{"formula": "Ca5(PO4)3OH (apatite)", "source": "experimental", "unit cell": "c = 6.868 Å"}
{"formula": "Sr3CaNb2O9 (P63/mmc, powder, hexagonal perovskite)", "source": "experimental", "unit cell": "a = 5.799 Å, c = 14.208 Å"}
{"formula": "NbGe0.54 (I4/mcm, Mo5Si3 type)", "source": "experimental", "unit cell": "a = 10.148 Å, c = 5.152 Å"}
{"formula": "CsCoF3 (R-3m, 9R)", "source": "experimental", "unit cell": "a = 6.2 Å"}
{"formula": "Al(PO3)3 (cubic)", "source": "experimental", "unit cell": "a = 13.63 Å"}
{"formula": "CdLu2S4 (Fd-3m, spinel)", "source": "experimental", "unit cell": "a = 11.045 Å"}
{"formula": "Ca2MgAl2(SiO4)(Si2O7)(OH)2(H2O) (pumpellyite)", "source": "experimental", "unit cell": "a = 8.83 Å, b = 5.9 Å, c = 19.17 Å"}
{"formula": "CuAlSnS4 (β, orthorhombic)", "source": "experimental", "unit cell": "a = 7.11 Å, b = 7.45 Å, c = 10.142 Å"}
{"formula": "YBaCuFeO5 (P4mm, layered perovskite, 450 K)", "source": "experimental", "unit cell": "a = 3.881 Å, c = 7.684 Å"}
{"formula": "ErTc2 (P63/mmc, MgZn2 type (C14))", "source": "experimental", "unit cell": "a = 5.34 Å, c = 8.792 Å"}
{"formula": "MnFe2O3F (Fd-3m, spinel)", "source": "experimental", "unit cell": "a = 8.45 Å"}
{"formula": "CsPr2Ti2TaO10 (P4/mmm, Dion-Jacobson)", "source": "experimental", "unit cell": "a = 3.838 Å, c = 15.302 Å"}
{"formula": "ZrSi2 (orthorhombic)", "source": "experimental", "unit cell": "a = 3.72 Å, b = 14.69 Å, c = 3.68 Å"}
{"formula": "Tl1.8Ba2CuO6 (I4/mmm, tetragonal Tl-2201, oxygen content 6+delta; 880 C/3 h; non-superconducting sample)", "source": "experimental", "unit cell": "a = 3.874 Å, c = 23.14 Å"}
{"formula": "Sm (α, 298 K)", "source": "experimental", "unit cell": "a = 3.629 Å, c = 26.207 Å"}
{"formula": "CoCr2O4 (Fd-3m, spinel)", "source": "experimental", "unit cell": "a = 8.336 Å"}
{"formula": "Ni", "source": "experimental", "unit cell": "a = 3.516 Å"}
{"formula": "CuPb4(SO4)O2(OH)4(H2O) (elyite)", "source": "experimental", "unit cell": "c = 14.611 Å"}
{"formula": "Al66.8Pd21.2Ru12 (Fm-3, 1/0 cubic approximant, doubled cubic cell)", "source": "experimental", "unit cell": "a = 15.606 Å"}
{"formula": "Hg2Cl2 (powder, 367 K)", "source": "experimental", "unit cell": "a = 4.487 Å, c = 10.939 Å"}
{"formula": "TbCrO3 (orthorhombic)", "source": "experimental", "unit cell": "a = 5.289 Å"}
{"formula": "NiBPO4(OH)2 (trigonal)", "source": "experimental", "unit cell": "a = 7.419 Å, c = 12.59 Å"}
{"formula": "KMn10Si12O30(OH)12 (parsettensite)", "source": "experimental", "unit cell": "a = 22.5 Å, c = 38 Å"}
{"formula": "CsHgCl3 (perovskite, pseudocubic one-formula cell)", "source": "experimental", "unit cell": "a = 5.44 Å"}
{"formula": "Pb(Ni0.3333Sb0.6667)0.06(Zr0.52Ti0.48)0.94O3 (powder, tetragonal perovskite, calcined powder, coexisting rhombohedral phase)", "source": "experimental", "unit cell": "a = 4.039 Å, c = 4.102 Å"}
{"formula": "SmCl3(H2O)6 (monoclinic)", "source": "experimental", "unit cell": "a = 7.964 Å, b = 6.554 Å, c = 9.673 Å"}
{"formula": "Ag0.957Sn0.043 (291 K)", "source": "experimental", "unit cell": "a = 4.095 Å"}
{"formula": "Fe4Be3(SiO4)3Se (cubic)", "source": "experimental", "unit cell": "a = 8.284 Å"}
{"formula": "Si (cubic, powder diffraction standard, 298 K)", "source": "experimental", "unit cell": "a = 5.431 Å"}
{"formula": "YPt2 (Fd-3m, MgCu2 type (C15))", "source": "experimental", "unit cell": "a = 7.594 Å"}
{"formula": "Dy (α′, below -187 °C)", "source": "experimental", "unit cell": "a = 3.595 Å, b = 6.184 Å, c = 5.678 Å"}
{"formula": "CaS (Fm-3m, rock salt, 298 K)", "source": "experimental", "unit cell": "a = 5.689 Å"}